{"formula": "Ba0.7Bi0.3Ti0.7Sc0.3O3 (film, tape-cast thick film)", "source": "lab-measured", "breakdown field [kV/cm]": 730}
{"formula": "Si (high resistivity, >2 kohm cm)", "source": "lab-measured", "breakdown field [kV/cm]": 300}
{"formula": "Pb0.97La0.02(Zr0.905Sn0.015Ti0.08)O3 (film, Mn-doped, after low-temperature poling, 298 K)", "source": "lab-measured", "breakdown field [kV/cm]": 2000}
{"formula": "Na0.375Bi0.625Ti0.75Mg0.125Hf0.125O3 (ceramic, 0.12 mm thick)", "source": "lab-measured", "breakdown field [kV/cm]": 310}
{"formula": "SrTiO3 (Pm-3m, ceramic, cubic perovskite, approximate)", "source": "lab-measured", "breakdown field [kV/cm]": 100}
{"formula": "Al2O3 (commercial packaging insulator)", "source": "lab-measured", "breakdown field [kV/cm]": 150}
{"formula": "SiO (film, evaporated film)", "source": "lab-measured", "breakdown field [kV/cm]": 400}
{"formula": "Al2O3 (ceramic, 99% Al2O3 substrate)", "source": "lab-measured", "breakdown field [kV/cm]": 150}